Measured properties

compound	cohesive energy (experimental) [eV per atom]
Zr (extrapolated to 0 K, 0 K)	6.2
Xe (Fm-3m, fcc)	0.17
B2O3 (hexagonal, 0 K)	6.5
Al	3.3
Fe (0 K)	4.3
Pd (fcc, sublimation energy)	3.9
Pb (sublimation energy)	2
InAs (298 K)	3.1
Zr (0 K)	6.2
I (enthalpy of atomization at 298 K, 298 K)	1.1
Ne (Fm-3m, fcc, approximate value)	0.019
NaCl (Fm-3m, NaCl structure, from measured ionic cohesive energy, ionisation energy and electron affinity)	3.1